Experiment gives LiAlSi2O6 (spodumene, isotropic Voigt-Reuss-Hill average from single-crystal elastic constants) a transverse speed of sound of 4810 m/s.
Experiment gives Al23O27N5 (ceramic, γ-AlON, cubic spinel structure) a transverse speed of sound of 6040 m/s.
Experiments find that Pt (approximate typical value, 298 K) has a transverse speed of sound of 1700 m/s.
Experiments find that Ti (hexagonal, polarised perpendicular to c, along c) has a transverse speed of sound of 3220 m/s.
Experiment gives Bi6Cu2Se3.6Cl0.4O6 (polycrystal) a transverse speed of sound of 1560 m/s.
Experiment gives Zn (polycrystal) a transverse speed of sound of 2420 m/s.
Experiments find that CsCuCl3 (P63/mmc, hexagonal perovskite, high-temperature phase, soft c44 mode, long-wavelength limit, just above Jahn-Teller transition, approximate, 434 K) has a transverse speed of sound of 440 m/s.
Experiments find that B4C (300 K) has a transverse speed of sound of 8900 m/s.